Values from experiment

[lab-measured] SiO2 (quartz, along c, 500 K): thermal conductivity = 6 W/(m K)
[lab-measured] Sn (solder, manufacturer's data): thermal conductivity = 63 W/(m K)
[lab-measured] Mn4B: thermal conductivity = 5 W/(m K)
[lab-measured] CaCO3 (calcite, in the basal plane, 298 K): thermal conductivity = 3.2 W/(m K)
[lab-measured] SiO2 (low quartz, orientation average, 773 K): thermal conductivity = 3.5 W/(m K)
[lab-measured] TiC (density 4.5 g/cm3, 293 K): thermal conductivity = 30 W/(m K)
[lab-measured] Be (P63/mmc, hcp, 293 K): thermal conductivity = 210 W/(m K)
[lab-measured] Al (technical grade): thermal conductivity = 209 W/(m K)
[lab-measured] NH4H2PO4 (tetragonal, along c, 300 K): thermal conductivity = 0.71 W/(m K)
[lab-measured] Ag (fcc, 293 K): thermal conductivity = 420 W/(m K)
[lab-measured] MgO (zero porosity, 673 K): thermal conductivity = 16.5 W/(m K)
[lab-measured] CoSb3 (polycrystal, p-type, nanograined, ball-milled and spark plasma sintered, 298 K): thermal conductivity = 2.9 W/(m K)
[lab-measured] Cu (oxygen-free copper): thermal conductivity = 397 W/(m K)
[lab-measured] AgI (β, hexagonal, 300 K): thermal conductivity = 0.4 W/(m K)
[lab-measured] SiO2 (amorphous, optical fibre glass): thermal conductivity = 1.38 W/(m K)
[lab-measured] CdSnAs2 (298 K): thermal conductivity = 9.2 W/(m K)
[lab-measured] AlN (ceramic, substrate ceramic, density 3.3 g/cm3): thermal conductivity = 170 W/(m K)
[lab-measured] Cu0.787Ni0.213 (293 K): thermal conductivity = 33.727 W/(m K)
[lab-measured] CdTe (polycrystal, hot-pressed, 298 K): thermal conductivity = 4.1 W/(m K)
[lab-measured] C (graphite, highest-quality graphite, along c): thermal conductivity = 5 W/(m K)
[lab-measured] Bi2S3 (undoped bulk): thermal conductivity = 0.8 W/(m K)
[lab-measured] Cu (ultra-pure, 173 K): thermal conductivity = 413 W/(m K)
[lab-measured] ZrB2 (ceramic, hexagonal, 1273 K): thermal conductivity = 55 W/(m K)
[lab-measured] PbTe (500 K): thermal conductivity = 1.8 W/(m K)